Reported measurements

## Al0.9853Si0.0147 (polycrystal, solid-solution grain in air-cooled alloy, composition from hardness calibration curve, 298 K)
Experimental results
microindentation hardness: 50 kgf/mm²

## B4C (polycrystal, 200 g load, pyrolytic deposit)
Experimental results
microindentation hardness: 4750 kgf/mm²

## ThSi2 (I41/amd, polycrystal, tetragonal ThSi2 type, hot-pressed, 100 g load)
Experimental results
microindentation hardness: 1120 kgf/mm²

## Al0.4Mg0.6 (polycrystal, γ, 50 g load)
Experimental results
microindentation hardness: 226 kgf/mm²

## ZnSe
Experimental results
microindentation hardness: 135 kgf/mm²

## HfC
Experimental results
microindentation hardness: 2913 kgf/mm²

## ThS (ceramic, 20 g load, sintered then annealed)
Experimental results
microindentation hardness: 363 kgf/mm²

## Al2O3 (α)
Experimental results
microindentation hardness: 2160 kgf/mm²

## InSb ((100) face, 3e+16 carriers per cm³, n-type, 50 g load, mechanically polished)
Experimental results
microindentation hardness: 224 kgf/mm²

## Cu2GeTe3 (tetragonal, usually 50 g load)
Experimental results
microindentation hardness: 295 kgf/mm²

## W2C (hexagonal)
Experimental results
microindentation hardness: 3000 kgf/mm²

## Ga2Te3 (zinc blende, 20 g load)
Experimental results
microindentation hardness: 237 kgf/mm²

## Cr3C2 (D5_10)
Experimental results
microindentation hardness: 1300 kgf/mm²

## NbC (ceramic, as sintered, 15.1% porosity, 0.63 wt% free carbon)
Experimental results
microindentation hardness: 1600 kgf/mm²

## Cu0.975Sn0.025 (film, electrodeposited, 4.5 wt% Sn)
Experimental results
microindentation hardness: 166 kgf/mm²

## TiN
Experimental results
microindentation hardness: 2180 kgf/mm²